Measured properties

Task: give the experimental result for NH4H2PO4.
Answer: shear modulus 11 GPa

Q: What shear modulus has been measured for Cu (polycrystal, coarse-grained, fully dense)?
A: 48 GPa.

Q: What shear modulus has been measured for TlCdF3 (Pm-3m, cubic perovskite, Hill average of single-crystal elastic constants, 298 K)?
A: 22.53 GPa.

Q: What shear modulus has been measured for Ni (wire, 373 K)?
A: 75.4 GPa.

Task: give the experimental result for Fe2SiO4 (500 K).
Answer: shear modulus 48.8 GPa

Task: give the experimental result for Pb (fcc).
Answer: shear modulus 5 GPa

Q: What shear modulus has been measured for B4C?
A: 171 GPa.

Task: give the experimental result for Ti (polycrystal, alpha, commercial purity, 99.5% Ti).
Answer: shear modulus 44.8 GPa

Q: What shear modulus has been measured for Al (annealed)?
A: 24.5 GPa.

Task: give the experimental result for Sc.
Answer: shear modulus 31.4 GPa

Q: What shear modulus has been measured for Ir?
A: 209.86 GPa.

Task: give the experimental result for W (Im-3m, bcc).
Answer: shear modulus 161 GPa

Task: give the experimental result for Sb (polycrystal).
Answer: shear modulus 21 GPa

Q: What shear modulus has been measured for Mg0.76Fe0.24O (ferropericlase, isotropic average from single-crystal constants)?
A: 102 GPa.

Q: What shear modulus has been measured for Cu (cubic, isotropic average, 298 K)?
A: 46.9 GPa.

Task: give the experimental result for Zn (minimum over directions, along 41.8 deg from c).
Answer: shear modulus 27.2 GPa

Task: give the experimental result for W.
Answer: shear modulus 163 GPa

Task: give the experimental result for In.
Answer: shear modulus 3.8 GPa

Q: What shear modulus has been measured for Pd (Fm-3m, fcc)?
A: 52.1 GPa.

Task: give the experimental result for Ni (polycrystal, approximate value).
Answer: shear modulus 79 GPa

Task: give the experimental result for Ca3Al2(SiO4)3 (Ia-3d, grossular garnet, 1000 K).
Answer: shear modulus 97.7 GPa

Q: What shear modulus has been measured for Ta (bcc, single-crystal <111> shear, (c11-c12+c44)/3, along [111])?
A: 62.87 GPa.

Task: give the experimental result for Ca1.44Mg0.84Fe0.69Mn0.03Al2Si3O12 (garnet, 298 K).
Answer: shear modulus 101.6 GPa

Task: give the experimental result for Fe (α, single-crystal modulus for specimen axis along the given direction, along [111]).
Answer: shear modulus 59.82 GPa